Measurements on ThB4 (tetragonal) yield a Knoop hardness of 2700 kgf/mm². Measurements on B (load 0.1 kgf) yield a Knoop hardness of 2700 kgf/mm². By experiment, one obtains for ZrC a Knoop hardness of 1560 kgf/mm². Measurements on SrF2 (along [100]) yield a Knoop hardness of 154 kgf/mm². By experiment, one obtains for SiO2 (amorphous, approximate) a Knoop hardness of 500 kgf/mm². By experiment, one obtains for C (diamond) a Knoop hardness of 8820 kgf/mm². Measurements on TiN (Fm-3m, NaCl type, 1 N load, sintered, indicative value) yield a Knoop hardness of 1770 kgf/mm². By experiment, one obtains for Si (300 K) a Knoop hardness of 1050 kgf/mm².